Experimental results

| compound | breakdown field [MV/cm], measured |
|---|---|
| SiO2 (amorphous, fused quartz substrate) | 0.161 |